Measured properties

MnTe (F-43m, zincblende, approximate, thick layer) by measurement -> Néel temperature 60 K
GdPt2Si2 by measurement -> Néel temperature 7.2 K
Tb0.5Y0.5 (extrapolated to 1 bar from high-pressure data) by measurement -> Néel temperature 149 K
CaMn3V4O12 by measurement -> Néel temperature 54 K
EuNiGe3 (I4mm, polycrystal, BaNiSn3 type, second antiferromagnetic transition at 11.4 K) by measurement -> Néel temperature 14 K
TmMnO3 (P63cm, hexagonal, Mn spin order) by measurement -> Néel temperature 84 K
Ca2FeMnO5 (Pnma, brownmillerite) by measurement -> Néel temperature 407 K
Tb (P63/mmc, hcp, helical antiferromagnet, ferromagnetic at lower temperature) by measurement -> Néel temperature 230 K
FeCl2(H2O)2 (three-dimensional ordering of chain compound) by measurement -> Néel temperature 23 K
CoCO3 (R-3c, calcite) by measurement -> Néel temperature 18 K
Fe0.5Mn0.5 by measurement -> Néel temperature 519 K
Bi0.57Sr0.4Ce0.03FeO3 (nanocrystalline, crystallites 13-26 nm) by measurement -> Néel temperature 530 K
MnGe (P213, B20, helimagnetic ordering) by measurement -> Néel temperature 170 K
MnI2 (hexagonal) by measurement -> Néel temperature 3.4 K
Li(NH3)4 (hexagonal, approximate, inferred from minimum in 1/chi vs T) by measurement -> Néel temperature 20 K
Cr (bcc) by measurement -> Néel temperature 311 K
Er by measurement -> Néel temperature 86.5 K
CuSeO4(H2O)5 by measurement -> Néel temperature 0.045 K
EuPdSb (Pnma, TiNiSi type) by measurement -> Néel temperature 13 K
Cu3(CO3)2(OH)2 (azurite) by measurement -> Néel temperature 1.86 K
UC0.05N0.95 (Fm-3m, NaCl type) by measurement -> Néel temperature 40 K
ErFeO3 (Fe sublattice ordering) by measurement -> Néel temperature 640 K
DyFeO3 (Pnma, orthorhombic perovskite, ordering of Dy sublattice only, not Fe) by measurement -> Néel temperature 3.5 K
FeSiO3 (orthopyroxene) by measurement -> Néel temperature 37 K
Ho0.95Th0.05 (P63/mmc, hcp, onset of helical order) by measurement -> Néel temperature 107 K
Mg0.2Co0.2Ni0.2Cu0.2Zn0.2O (Fm-3m, rock-salt, made by solution combustion synthesis) by measurement -> Néel temperature 106 K
MnSe (Fm-3m, NaCl(B1) type, approximate, sensitive to thermal history) by measurement -> Néel temperature 130 K
ErNi2B2C (incommensurate spin-density-wave order) by measurement -> Néel temperature 6.8 K
Mn(OH)2 (P-3m1, trigonal) by measurement -> Néel temperature 12 K
NdCo2Ge2 (I4/mmm) by measurement -> Néel temperature 26.5 K
Fe2F5(H2O)7 by measurement -> Néel temperature 3 K
DyBi (Fm-3m, NaCl type) by measurement -> Néel temperature 12 K